Experimental results

[measured] Sm2O3 (303 to 1473 K): linear thermal expansion coefficient = 10 10⁻⁶/K